Researchers measured S (monoclinic, triple point with liquid and vapour) and found that its melting point is 120 °C. When Mg7V6O22 is measured, the melting point is 1160 °C. Researchers measured BiF3 and found that its melting point is 726 °C. Researchers measured Cu3As (P-3c1, hexagonal) and found that its melting point is 830 °C. When SnCl2 is measured, the melting point is 247 °C. When La2Ge2S7 (congruent) is measured, the melting point is 1070 °C. Researchers measured CdSO4 (orthorhombic) and found that its melting point is 1000 °C. Researchers measured AgReO4 (I41/a) and found that its melting point is 430 °C. When P(CN)3 is measured, the melting point is 203 °C. When CsB(CN)4 is measured, the melting point is 420 °C. When P2O4 (rhombohedral) is measured, the melting point is 100 °C. When HgI2 (β, yellow orthorhombic) is measured, the melting point is 259 °C. Researchers measured Na2SiO3(H2O)5 (incongruent) and found that its melting point is 72 °C. When NbC (Fm-3m, NaCl type) is measured, the melting point is 3600 °C. Researchers measured NbC (Fm-3m, NaCl type) and found that its melting point is 3480 °C. When BaMnSnS4 (orthorhombic, congruent) is measured, the melting point is 829 °C. When P (white α) is measured, the melting point is 44 °C. When Ru is measured, the melting point is 2300 °C. When SrB4O7 (orthorhombic) is measured, the melting point is 997 °C. Researchers measured TaC and found that its melting point is 3980 °C. Researchers measured Cu (fcc, 99.9% purity) and found that its melting point is 1080 °C. Researchers measured Cu2GeTe3 (diamond type) and found that its melting point is 504 °C. Researchers measured SiO2 (cristobalite) and found that its melting point is 1730 °C. When Cs3Pr2I9 (incongruent) is measured, the melting point is 470 °C.